Experimental results

Experiment gives Ru2Si3 a band gap of 0.8 eV.

Experiments find that CdSe (bulk macrocrystals) has a band gap of 1.7 eV.

Experiment gives CdSnAs2 (chalcopyrite) a band gap of 0.26 eV.

Experiments find that InP has a band gap of 1.43 eV.

Experiment gives Al0.26Ga0.74As (film) a band gap of 1.75 eV.

Experiment gives TaS3 (monoclinic, Peierls (CDW) gap, low-temperature state below 160 K, resistivity vs temperature) a band gap of 0.16 eV.

Experiment gives Si (film, indirect, polycrystalline film, approximate) a band gap of 1.1 eV.

Experiment gives Si (approximate, substrate) a band gap of 1.1 eV.

Experiments find that KAgTeS3 (α) has a band gap of 2.2 eV.

Experiments find that AlP (indirect, 300 K) has a band gap of 2.45 eV.

Experiments find that Ga0.75In0.25Sb (polycrystal, electrical and optical, 300 K) has a band gap of 0.5 eV.

Experiment gives Rb2Sn2S8 (β, orthorhombic) a band gap of 2.14 eV.

Experiment gives CdS (P63mc, wurtzite, direct, cryogenic temperature) a band gap of 2.58 eV.

Experiment gives SiC (6H, indirect) a band gap of 3.0 eV.

Experiments find that CdS (wurtzite, direct, 300 K) has a band gap of 2.5 eV.

Experiments find that Cu2O (direct, p-type, approximate value) has a band gap of 2.0 eV.

Experiments find that YbB12 (indirect, onset of optical conductivity, Kondo semiconductor, infrared reflectance, 8 K) has a band gap of 0.01 eV.

Experiment gives YFeO3 (perovskite, approximate, charge-transfer gap) a band gap of 2.2 eV.

Experiment gives In1.8Sb0.2Se3 (hexagonal) a band gap of 0.92 eV.

Experiments find that Ga2O3 has a band gap of 4.66 eV.

Experiments find that ZnS (intrinsic) has a band gap of 3.82 eV.

Experiment gives Ba2NaNb5O15 (indirect, undoped polydomain crystal, grown from Na-poor composition, optical absorption) a band gap of 3.47 eV.

Experiment gives Bi2Te3 (R-3m, approximate value) a band gap of 0.15 eV.

Experiments find that C (diamond, indirect) has a band gap of 5.6 eV.